Reported measurements

SiO2 (amorphous, 298 K) by measurement -> transverse speed of sound 3.768 km/s
KAl3Si3O10(OH)2 (muscovite, slowest shear wave, along [001]) by measurement -> transverse speed of sound 2.03 km/s